Tl
Bandgap: 0 eV

Tl₂S₅
Bandgap: 1.5 eV